{"formula": "CaMg(CO3)2 (polycrystal, dolomite, average over crystal orientations, 298 K)", "source": "measured", "thermal conductivity [W/(m K)]": 5.5}
{"formula": "CoSb3 (Im-3, skutterudite, lattice part, approximate)", "source": "measured", "thermal conductivity [W/(m K)]": 10}
{"formula": "Fe (293 K)", "source": "measured", "thermal conductivity [W/(m K)]": 74}
{"formula": "La2Ce2O7 (Fm-3m, ceramic, defect fluorite, 1273 K)", "source": "measured", "thermal conductivity [W/(m K)]": 0.6}
{"formula": "Cd", "source": "measured", "thermal conductivity [W/(m K)]": 92}
{"formula": "Nb (673 K)", "source": "measured", "thermal conductivity [W/(m K)]": 61}
{"formula": "TiC (ceramic, hot-pressed)", "source": "measured", "thermal conductivity [W/(m K)]": 17}
{"formula": "MgAg0.97Sb0.99 (polycrystal, lattice part, nanostructured, electronic part subtracted by Wiedemann-Franz, 298 K)", "source": "measured", "thermal conductivity [W/(m K)]": 0.66}
{"formula": "MgO (ceramic, typical value)", "source": "measured", "thermal conductivity [W/(m K)]": 30}
{"formula": "BN (ceramic, hot-pressed, perpendicular to pressing direction, 773 K)", "source": "measured", "thermal conductivity [W/(m K)]": 28}
{"formula": "Ag (high purity, 293 K)", "source": "measured", "thermal conductivity [W/(m K)]": 420}
{"formula": "Cr0.665Ti0.335 (Fd-3m, C15 Laves, Cr-rich edge of phase field, in diffusion couple)", "source": "measured", "thermal conductivity [W/(m K)]": 42}